Laboratory data

In the laboratory, EuO (Fm-3m) shows an electronic permittivity of 4.6.